Laboratory data

[experimental] Nb0.358Ti0.642 (nominal 48 wt% Ti): superconducting temperature = 9.5 K
[experimental] NbN (Fm-3m, B1, bulk): superconducting temperature = 17 K
[experimental] Zr2Ru3Si4: superconducting temperature = 5.7 K
[experimental] SbTa3 (Pm-3n, A15): superconducting temperature = 0.72 K
[experimental] Tl2Ba2Ca2Cu3O10 (2223, oxygen content nominal): superconducting temperature = 128 K
[experimental] Nb3Ge (Pm-3n, film, A-15, highest value, electron-beam co-evaporated on hot sapphire): superconducting temperature = 21.9 K
[experimental] Ba0.6K0.4BiO3 (cubic perovskite): superconducting temperature = 30 K
[experimental] Nb3Te4 (hexagonal): superconducting temperature = 1.49 K
[experimental] AuGa: superconducting temperature = 1.2 K
[experimental] Cu1.8Mo6S8 (Chevrel): superconducting temperature = 10.8 K
[experimental] Lu(Ni0.985Co0.015)2B2C: superconducting temperature = 14.9 K
[experimental] Lu1.2Mo6S8 (approximate value): superconducting temperature = 2 K
[experimental] Zr3Sn (Pm-3n, A15, rapidly quenched; highest reported, composition may deviate from 3:1): superconducting temperature = 0.92 K
[experimental] YBa2Cu2.94Zn0.06O6.83 (orthorhombic 1-2-3, onset): superconducting temperature = 66 K
[experimental] Ta0.335V0.335Hf0.11Zr0.11Ti0.11 (Im-3m, bcc): superconducting temperature = 4 K
[experimental] Na0.2WO3 (tetragonal): superconducting temperature = 3 K